{"formula": "CrB2", "source": "measured", "Néel temperature [K]": 88}
{"formula": "LuFeO3 (Fe sublattice ordering)", "source": "measured", "Néel temperature [K]": 628}
{"formula": "Ho2O2SO4 (phase boundary extrapolated to zero field)", "source": "measured", "Néel temperature [K]": 3.43}
{"formula": "Tb (P63/mmc, hcp, paramagnetic to helical)", "source": "measured", "Néel temperature [K]": 230}